Values from experiment

ZnS (at 8 to 12 GHz) by measurement -> static permittivity 8.02
Al2O3 (amorphous, film, nominal AlxOy, solution-processed with deep UV at 150 °C) by measurement -> static permittivity 9
SiO2 (quartz, approximate, along c, 298 K) by measurement -> static permittivity 4.3
Be3Al2Si6O18 (P6/mcc, beryl, at 1 kHz, in the basal plane) by measurement -> static permittivity 6.86